CuHgSCl (Eg = 1.52 eV) is a semiconductor.

It takes 2.65 eV to lift an electron across the band gap of ZnHg3S2Cl4.

For CdLa2S4, Eg = 2.6 eV.

What is the band gap of Pb9As4S15? It is about 1.6 eV.

Consider PtS2, which has a band gap of 0.95 eV.

Sr2GeGa2S6O possesses a band gap of 3.15 eV.